{"formula": "Fe(NH3)6Cl2 (for Fe)", "source": "measured", "effective paramagnetic moment [μB]": 5.5}
{"formula": "RbO2 (per O2- superoxide ion, for O)", "source": "measured", "effective paramagnetic moment [μB]": 1.89}
{"formula": "UN (Fm-3m, NaCl type, for U)", "source": "measured", "effective paramagnetic moment [μB]": 3.11}
{"formula": "UN (for U)", "source": "measured", "effective paramagnetic moment [μB]": 3.1}
{"formula": "CrF3 (distorted ReO3 type, for Cr)", "source": "measured", "effective paramagnetic moment [μB]": 3.9}
{"formula": "EuPd2Si2 (for Eu)", "source": "measured", "effective paramagnetic moment [μB]": 7.48}
{"formula": "N2H6TcF6 (Curie-Weiss fit, for Tc)", "source": "measured", "effective paramagnetic moment [μB]": 3.79}
{"formula": "CaLaBaCu2.94Fe0.06O7 (Curie-Weiss fit 80-300 K, whole moment assigned to Fe, for Fe)", "source": "measured", "effective paramagnetic moment [μB]": 5.676}
{"formula": "CrF2AsF5 (for Cr)", "source": "measured", "effective paramagnetic moment [μB]": 4.68}
{"formula": "EuCl2 (for Eu, 90 to 292 K)", "source": "measured", "effective paramagnetic moment [μB]": 7.91}
{"formula": "Cr(NH3)5Cl2 (for Cr, 90 K)", "source": "measured", "effective paramagnetic moment [μB]": 4.74}
{"formula": "HoBa2Cu3O6.71 (orthorhombic, as grown in O2, for Ho)", "source": "measured", "effective paramagnetic moment [μB]": 10.48}